- Ni0.1Mg0.9Al2O4 (Fd-3m, powder, spinel, quenched from 1273 K, 294 K): unit cell (measured) a = 8.08 Å
- Rb2(VO)3(P2O7)2: unit cell (measured) a = 17.502 Å, b = 7.292 Å, c = 11.399 Å
- (BaTiO3)0.9(LaNbO4)0.1 (ceramic, tetragonal perovskite, 298 K): unit cell (measured) a = 3.981 Å, c = 4.019 Å
- Zr2Al3 (Zr2Al3 type): unit cell (measured) a = 9.601 Å, b = 13.906 Å, c = 5.574 Å
- VOCl2 (orthorhombic): unit cell (measured) a = 3.36 Å, b = 11.75 Å, c = 3.838 Å
- Ba0.44TaO2.94 (hexagonal): unit cell (measured) a = 8.96 Å, c = 7.79 Å
- MnBi (NiAs type): unit cell (measured) a = 4.31 Å
- Ag2Cr2O7 (triclinic): unit cell (measured) a = 6.985 Å, b = 7.148 Å, c = 6.544 Å
- VSe (NiAs type): unit cell (measured) a = 3.66 Å, c = 5.95 Å
- BaBrH (tP6): unit cell (measured) a = 4.57 Å
- Ti3O5 (lambda): unit cell (measured) a = 9.836 Å
- Yb (Im-3m, β, bcc, phase stable above 798 C): unit cell (measured) a = 4.44 Å
- NaZn3(AsO4)(AsO3OH)2 (alluaudite type, 293 K): unit cell (measured) a = 12.023 Å, b = 12.385 Å, c = 6.75 Å
- TiO (γ, cubic): unit cell (measured) a = 4.18 Å
- InP (sphalerite, 291.15 K): unit cell (measured) a = 5.869 Å
- PdS (P42/m, B34 type): unit cell (measured) c = 6.61 Å
- Cu2SiS3 (monoclinic): unit cell (measured) a = 6.333 Å
- Fe3Al2H(PO4)4F(H2O)18 (mcauslanite): unit cell (measured) a = 10.055 Å, b = 11.568 Å, c = 6.888 Å
- Cu2SiS3 (H.T., 298 K): unit cell (measured) a = 3.684 Å, c = 6.004 Å
- Li3P (P63/mmc, Na3As type): unit cell (measured) a = 4.273 Å
- YCo12B6 (R-3m, SrNi12B6 type, 298 K): unit cell (measured) a = 9.443 Å
- KF (Fm-3m, powder, rock-salt): unit cell (measured) a = 5.34 Å
- U (P42/mnm, β, 993 K): unit cell (measured) a = 10.754 Å, c = 5.652 Å
- SnSe2 (P-3m1, trigonal): unit cell (measured) a = 3.81 Å, c = 6.14 Å
- Ca5F(PO4)3 (P63/m, H5_7 type): unit cell (measured) a = 9.38 Å, c = 6.89 Å
- Rb2CsC60 (polycrystal): unit cell (measured) a = 14.431 Å
- ZnAl2S4 (Fd-3m, α, spinel): unit cell (measured) a = 10.009 Å
- EuCo2Ga8 (CeFe2Al8 type): unit cell (measured) a = 12.378 Å, b = 14.41 Å, c = 4.047 Å
- TaBe3 (R-3m, NbBe3 type): unit cell (measured) a = 4.53 Å, c = 20.95 Å
- Cr2Ti (Fd-3m, C15): unit cell (measured) a = 6.943 Å
- TlFeS2 (I-4m2, tetragonal unit cell): unit cell (measured) a = 3.753 Å, c = 13.342 Å
- Na2NbF6 (P42/mnm, powder, trirutile): unit cell (measured) a = 5.042 Å, c = 10.277 Å